Al2O3 (ceramic, 99.6% alumina) by measurement -> linear thermal expansion coefficient 6.5 10⁻⁶/K